{"formula": "CdSnP2 (chalcopyrite)", "source": "measured", "microindentation hardness [GPa]": 5}
{"formula": "V3B4 (load 0.5 N, 298 K)", "source": "measured", "microindentation hardness [GPa]": 23}
{"formula": "HoB4 (298 K)", "source": "measured", "microindentation hardness [GPa]": 16.5}
{"formula": "Si ((111) face, 10 s dwell time, along [11-2], 723 K)", "source": "measured", "microindentation hardness [GPa]": 5.4}
{"formula": "WC (hexagonal)", "source": "measured", "microindentation hardness [GPa]": 18}
{"formula": "Al6Si2O13 (Pbam, mullite, 295 K)", "source": "measured", "microindentation hardness [GPa]": 15}
{"formula": "WB4 (load 0.5 N, 298 K)", "source": "measured", "microindentation hardness [GPa]": 39.2}
{"formula": "SiO2 (quartz, load 0.49 N, indenter axis parallel to crystal axis)", "source": "measured", "microindentation hardness [GPa]": 12.357}
{"formula": "HfB2 (hexagonal)", "source": "measured", "microindentation hardness [GPa]": 28}
{"formula": "CoB (0.5 N load, 298 K)", "source": "measured", "microindentation hardness [GPa]": 11.3}
{"formula": "USi", "source": "measured", "microindentation hardness [GPa]": 7.45}
{"formula": "TiB2 (ceramic)", "source": "measured", "microindentation hardness [GPa]": 33.026}